Experimental results

BaCrO3 (R-3m, 27R, Cr(3)-O(3), for Cr-O) was studied experimentally, and its bond length equals 1.961 Å.